Laboratory data

composition & method & saturation magnetisation [T] \\
\hline
Fe (vacuum melted and hydrogen annealed, saturation induction Bs) & experiment & 2.16 \\